Reported measurements

## Na (commercially pure, 298 K)
Experimental results
resistivity: 4.76 μΩ cm

## Pt (polycrystal, 100 K)
Experimental results
resistivity: 2.755 μΩ cm

## TiB2 (5 cm crystal, 39 and 59 deg to growth axis, 298 K)
Experimental results
resistivity: 6.6 μΩ cm

## Ni0.9Nb0.1 (solid solution, 10 at.% solute, 273 K)
Experimental results
resistivity: 62 μΩ cm

## TaGe2 (298 K)
Experimental results
resistivity: 35 μΩ cm

## Cu3Pt (disordered, phonon part only, 298 K)
Experimental results
resistivity: 1.8 μΩ cm

## Ag0.99Pd0.01 (77 K)
Experimental results
resistivity: 0.8 μΩ cm

## Zr (273 K)
Experimental results
resistivity: 39 μΩ cm

## Co (α, 273 K)
Experimental results
resistivity: 5 μΩ cm

## Th (residual resistivity subtracted, 150 K)
Experimental results
resistivity: 7.2 μΩ cm

## Pu (δ', 748 K)
Experimental results
resistivity: 103 μΩ cm

## Ba (polycrystal, 78.2 K)
Experimental results
resistivity: 7 μΩ cm

## Ni (293 K)
Experimental results
resistivity: 7.14 μΩ cm

## Rb (ideal, residual resistivity subtracted, 250 K)
Experimental results
resistivity: 10.01 μΩ cm

## W (Im-3m, bcc, 273 K)
Experimental results
resistivity: 4.89 μΩ cm

## Cs (electrical conductivity, 273 K)
Experimental results
resistivity: 18.9 μΩ cm